Values from experiment

When InAs (300 K) is measured, the optical gap is 0.35 eV.
When ZrO2 (film, tetragonal, indirect, 5 nm layers in Al2O3 nanolaminate, Al2O3 absorption subtracted, optical transmission and reflection) is measured, the optical gap is 5.22 eV.
When HgGa2S4 (if edge interpreted as direct, unpolarized light, absorption edge) is measured, the optical gap is 2.84 eV.
Researchers measured SrSnO3 (powder, orthorhombic, UV-Vis reflectance) and found that its optical gap is 3.88 eV.
Researchers measured ZnTe (film, direct, sputtered at lowest substrate temperature, Tauc plot) and found that its optical gap is 2.32 eV.
When HfO2 (film, spray-pyrolysed sol-gel film) is measured, the optical gap is 5.7 eV.
When CdTe (film, cubic, after CdCl2 treatment, electroplated at 55-85 °C, optical absorption) is measured, the optical gap is 1.48 eV.
When Sb2Se3 (direct transitions, E perpendicular to c, approximate, transmission and reflection, 300 K) is measured, the optical gap is 1.0 eV.
Researchers measured SrSe (Fm-3m, NaCl type, absorption edge, 300 K) and found that its optical gap is 3.73 eV.
When Al2O3 (R-3c, sapphire, absorption limit, ordinary ray, 298 K) is measured, the optical gap is 8.73 eV.
When SrTiO3 is measured, the optical gap is 3.2 eV.
Researchers measured ZnO (P63mc, film, wurtzite, direct, film annealed at 600 °C, Tauc) and found that its optical gap is 3.2 eV.
Researchers measured CdO (film, SILAR film, annealed at 450 C, 9 nm crystallites) and found that its optical gap is 2.24 eV.
Researchers measured AlN (amorphous, film, deposited at 100 K) and found that its optical gap is 5.95 eV.
When CdO (film, direct allowed Tauc fit, Tauc plot) is measured, the optical gap is 2.45 eV.
Researchers measured AlSb (approximate value, 298 K) and found that its optical gap is 1.5 eV.
Researchers measured GaN (film, as-grown 2 um epilayer on sapphire, sample A4U, optical transmission) and found that its optical gap is 3.39 eV.
When InN (film, 1.7e+21 carriers per cm³, apparent gap, raised by high residual carrier concentration, optical transmittance, 298 K) is measured, the optical gap is 1.7 eV.
Researchers measured ZnO (approximate) and found that its optical gap is 3.3 eV.
Researchers measured C0.6H0.4 (amorphous, film, a-C:H, rf-PECVD) and found that its optical gap is 1.2 eV.
When Mo0.8W0.2S2 (monolayer, band-gap emission energy, mechanically exfoliated monolayer, photoluminescence) is measured, the optical gap is 1.82 eV.
Researchers measured Ta2O5 (amorphous, film, ion-beam sputtered, as deposited, before annealing, spectrophotometry) and found that its optical gap is 4.07 eV.
Researchers measured WO3 (E parallel to [001], optical absorption, along [001], 300 K) and found that its optical gap is 2.58 eV.
When PbTe (edge taken at absorption coefficient about 100 cm-1, low resolution, optical transmission, 298 K) is measured, the optical gap is 0.32 eV.